Table 1. Band gap of some solids
Material	Eg (eV)
ZnGa2Te4	1.35
CsZnPrTe3	2.12